Laboratory data

AgCl (dilute solution, for Cd, 603 to 675 K) | experimental | activation energy of diffusion 1.35 eV
Nb (Im-3m, bcc, second term of two-exponential fit, for Nb, 1353 to 2693 K) | experimental | activation energy of diffusion 4.54 eV
Ag (fcc, for Cu) | experimental | activation energy of diffusion 2 eV
PbS (for Ni, 473 to 773 K) | experimental | activation energy of diffusion 0.95 eV